Ag (200 K) | experimental | thermal conductivity 400 W/(m K)
H2O (ice, 173 K) | experimental | thermal conductivity 4 W/(m K)
Cu (fcc) | experimental | thermal conductivity 401 W/(m K)
U (α, 300 K) | experimental | thermal conductivity 28 W/(m K)
Ta2AlC (211 MAX phase, 298 K) | experimental | thermal conductivity 28 W/(m K)
Bi2Te3 (lattice part, p-type, in the basal plane, 298 K) | experimental | thermal conductivity 1.3 W/(m K)
K (100 K) | experimental | thermal conductivity 107 W/(m K)
Pb (373 K) | experimental | thermal conductivity 35 W/(m K)
Al2O3 (R-3c, sapphire, along c, 873 K) | experimental | thermal conductivity 11 W/(m K)
U0.8Pu0.2O2 (873 K) | experimental | thermal conductivity 3.3 W/(m K)
Tc (273 K) | experimental | thermal conductivity 51 W/(m K)
TiO2 (P42/mnm, rutile, in the basal plane, 291 K) | experimental | thermal conductivity 8.8 W/(m K)
UN (298 K) | experimental | thermal conductivity 13 W/(m K)
Ag (273 K) | experimental | thermal conductivity 428 W/(m K)
Sn (pure, 173 K) | experimental | thermal conductivity 75 W/(m K)
Be (973 K) | experimental | thermal conductivity 96 W/(m K)
Yb3Ga5O12 (garnet, 300 K) | experimental | thermal conductivity 6.5 W/(m K)
ZnSe (sphalerite) | experimental | thermal conductivity 19 W/(m K)
MgAl2O4 (Fd-3m, spinel, 0% porosity, 1473 K) | experimental | thermal conductivity 5.4 W/(m K)
SiO2 (quartz, in the basal plane, 373 K) | experimental | thermal conductivity 5 W/(m K)
Cu (573 K) | experimental | thermal conductivity 367 W/(m K)
Y2.91Yb0.09Al5O12 (Ia-3d, garnet, doped with 3% Yb, 303 K) | experimental | thermal conductivity 6.8 W/(m K)
Al2O3 (sapphire) | experimental | thermal conductivity 27 W/(m K)
Cu0.893Ni0.107 | experimental | thermal conductivity 59 W/(m K)
Cu (800 K) | experimental | thermal conductivity 371 W/(m K)
C (film, diamond, microcrystalline CVD film, 298 K) | experimental | thermal conductivity 141 W/(m K)
NaCl (300 K) | experimental | thermal conductivity 6.5 W/(m K)
AlN (ceramic, commercial substrate, grade A) | experimental | thermal conductivity 70 W/(m K)
GaN (film, cross-plane, MOCVD film, 773 K) | experimental | thermal conductivity 51 W/(m K)
NiO (ceramic, sintered, corrected to full density, 373 K) | experimental | thermal conductivity 12 W/(m K)
Bi2Te2.55Se0.45 (n-type, doped with 0.10 wt% CuBr, total) | experimental | thermal conductivity 1.4 W/(m K)
ZrB2 (hexagonal, 293 K) | experimental | thermal conductivity 60 W/(m K)